Reported measurements

## CaAl2Si2O8 (at 589 nm, anorthite, natural, An content probably slightly below 100, greatest principal value)
Lab-measured results
refractive index: 1.5885

## LiNbO3 (wavelength not stated with value; device operates near 1.5 um, along c)
Lab-measured results
refractive index: 2.135

## Y2O3 (Ia-3, Nd-doped laser crystal)
Lab-measured results
refractive index: 1.91

## GaN (P63mc, at 1000 nm, wurtzite)
Lab-measured results
refractive index: 2.35

## CaS5(CaS2O3)(Ca(OH)2)6(H2O)20 (P21/c, at 589 nm, bazhenovite, least principal value)
Lab-measured results
refractive index: 1.595

## Ca(NH4)2(PO3OH)2(H2O) (at 589 nm, mundrabillaite, synthetic, least principal value)
Lab-measured results
refractive index: 1.521

## CaB2O4(H2O) (at 589 nm, korzhinskite, greatest principal value)
Lab-measured results
refractive index: 1.672

## FeSO4(H2O) (at 589 nm, szomolnokite, single tabulated value)
Lab-measured results
refractive index: 1.624